Reported measurements

Researchers measured Sb2S3 (direct, 300 K) and found that its band gap is 1.88 eV.